Values from experiment

| formula | refractive index, experimental |
|---|---|
| FeSiO3 (at 589 nm, orthoferrosilite (orthorhombic), greatest principal value) | 1.8 |
| BaAl2Si2O8 (at 589 nm, celsian, natural mineral, 95 mol% celsian, least principal value) | 1.6 |
| TiO2 (film, evaporated optical coating) | 2.3 |
| BaSO4 (Pnma, at 397 nm, baryte, middle principal value) | 1.7 |
| SiO2 (amorphous, film, CVD from SiCl2H2 + N2O at 900 C, contains Cl) | 1.5 |
| (NH4)2Ni(SO4)2(H2O)6 (at 589 nm, least principal value) | 1.5 |
| PbF2 (at 2000 nm, cubic) | 1.7 |
| NiSO4(H2O)6 (at 486 nm, α, in the basal plane) | 1.5 |
| SnO2 (at 589 nm) | 2 |
| Th(SO4)2(H2O)8 (at 589 nm, monoclinic, single value) | 1.5 |
| ZnCs2(SO4)2(H2O)6 (at 589 nm, greatest principal value, 298 K) | 1.5 |
| Ta2O5 (film, sol-gel coating) | 2.1 |
| Ta (at 488 nm) | 2.8 |
| LiNbO3 (at 3391.3 nm, congruently melting composition, in the basal plane, 293 K) | 2.1 |
| NH4H2PO4 (at 2000 nm, relative to vacuum, along c, 298 K) | 1.5 |
| KMg3AlSi3O10(OH)2 (at 589 nm, phlogopite, greatest principal value) | 1.6 |
| Mn2P2O7 (at 589 nm) | 1.7 |
| LiAlSi2O6 (at 589 nm, spodumene, greatest principal value) | 1.7 |
| SiO0.86N0.24 (film, at 248 nm) | 1.9 |
| CaCuSi4O10 (P4/ncc, at 589 nm, cuprorivaite, in the basal plane) | 1.6 |
| Ge (at 20000 nm, n-type, rounded value) | 4 |
| Al2O3 (at 68446 nm, sapphire, along c) | 3.6 |
| Si3N4 (amorphous, film, at 600 nm) | 2 |
| CaCO3 (at 589.3 nm, calcite, relative to air, along c, 298 K) | 1.5 |
| BaAl12O19 (P63/mmc, at 589 nm, β-alumina, in the basal plane) | 1.7 |
| ZnS (F-43m, zincblende, high-frequency optical limit) | 2.2 |
| Sr0.5Ba0.5Nb2O6 (at 633 nm, tungsten bronze, along c) | 2.3 |
| Mg4Fe3Si8O22(OH)2 (at 589 nm, cummingtonite, middle principal value) | 1.6 |
| TlBr (at 10000 nm, cubic) | 2.3 |
| Ba2NaNb5O15 (at 632.8 nm, least principal value) | 2.2 |
| ZnS (at 4000 nm, multispectral grade) | 2.2 |
| KH2AsO4 (I-42d, at 589 nm, tetragonal, along c) | 1.5 |